Experimental results

When Cr0.15Ni0.7Fe2.15O4 (from saturation magnetisation at 10 K, 10 K) is measured, the saturation moment per atom is 0.3389 μB.
Researchers measured Fe (Im-3m, α, bcc) and found that its saturation moment per atom is 2.21 μB.
Researchers measured HoCo4B and found that its saturation moment per atom is 1.07 μB.
Researchers measured Fe0.6Co0.4 (bcc, maximum of the Fe-Co series, composition approximate) and found that its saturation moment per atom is 2.5 μB.
When Ni (from saturation magnetization) is measured, the saturation moment per atom is 0.61 μB.
Researchers measured Dy (saturation moment of metal) and found that its saturation moment per atom is 10.2 μB.
Researchers measured Co (film, 10 monolayers on Cu(100), Cu coated) and found that its saturation moment per atom is 1.8 μB.
Researchers measured TmCo12B6 (at 2 T, 4 K) and found that its saturation moment per atom is 0.0895 μB.
Researchers measured NiFe1.55Al0.45O4 (Fd-3m, spinel, slowly cooled, 0 K) and found that its saturation moment per atom is 0.0871 μB.
Researchers measured Nd1.11Fe4B4 (magnetisation in 7 T, along [110], 4.2 K) and found that its saturation moment per atom is 0.268 μB.
When MnFe0.5Cr1.5O4 is measured, the saturation moment per atom is 0.11 μB.
When Mn5Ge3 (P63/mcm, Mn5Si3 type) is measured, the saturation moment per atom is 1.56 μB.
Researchers measured Sr2FeMoO6 (double perovskite, bulk, reduced by Fe/Mo anti-site disorder) and found that its saturation moment per atom is 0.31 μB.
Researchers measured Fe0.9Rh0.1 (extrapolated to 0 K) and found that its saturation moment per atom is 2.32 μB.
When Sn0.95Co0.05O2 (P42/mnm, film, rutile, oxygen-deficient, pulsed laser deposited on R-plane sapphire, 300 K) is measured, the saturation moment per atom is 0.12 μB.
Researchers measured MnFe2O4 (Fd-3m, polycrystal, spinel, slowly cooled and annealed, inversion 0.05-0.08, 4.2 K) and found that its saturation moment per atom is 0.659 μB.
When MnBi (P63/mmc, NiAs type, annealed above 200 C) is measured, the saturation moment per atom is 1.98 μB.
Researchers measured La0.9Ba0.1Mn0.9Ti0.1O3 (printed per Mn atom, 4.2 K) and found that its saturation moment per atom is 0.11 μB.
Researchers measured EuO (Fm-3m, NaCl type, 4.2 K) and found that its saturation moment per atom is 3.38 μB.
Researchers measured TmFe10Si2 (I4/mmm, ThMn12 type, 4.2 K) and found that its saturation moment per atom is 0.785 μB.
When Ti0.8Co0.2O2 (monolayer, exfoliated titania nanosheets, maximum moment, field parallel to film, in the basal plane, 298 K) is measured, the saturation moment per atom is 0.0933 μB.
When Ni (low temperature) is measured, the saturation moment per atom is 0.6 μB.
When MnPt3 (Pm-3m, Cu3Au type, ordered state, 0 K) is measured, the saturation moment per atom is 1.01 μB.
When GdCoAl (P63/mmc, C14) is measured, the saturation moment per atom is 2.33 μB.
When La0.95Sr0.05Cr0.3Mn0.7O3 (R-3c, polycrystal, rhombohedral perovskite, 10 K) is measured, the saturation moment per atom is 0.336 μB.
Researchers measured MnFe2O4 (Fd-3m, spinel, from saturation magnetisation) and found that its saturation moment per atom is 0.714 μB.
When Co (lowest temperature) is measured, the saturation moment per atom is 1.6 μB.
Researchers measured GdCo5 (4.2 K) and found that its saturation moment per atom is 0.258 μB.
Researchers measured FeMn2O4 (spinel) and found that its saturation moment per atom is 0.221 μB.
Researchers measured CuCrRhSe4 (Fd-3m, spinel) and found that its saturation moment per atom is 0.3 μB.
When Gd2Co14BH3.1 (at 2 T, 4.2 K) is measured, the saturation moment per atom is 0.308 μB.
When Mg1.2Fe1.6Ti0.2O4 (Fd-3m, polycrystal, spinel, slowly cooled) is measured, the saturation moment per atom is 0.18 μB.